Experimental results

When Nd2(SO4)3 (298 K) is measured, the standard entropy is 289 J/(mol K).
When AsI3 (298 K) is measured, the standard entropy is 213 J/(mol K).